Laboratory data

formula	standard entropy (experimental) [J/(mol K)]
MgSO4(H2O) (kieserite, 298 K)	126.4
Tl2Se (298 K)	172
TiSi (298 K)	48.953
Ti2O3 (tistarite, 298 K)	78.78